Take the band gap of ZnTiO3 to be 3.1 eV. V0.3333TiS2 is a metal (E_g = 0 eV).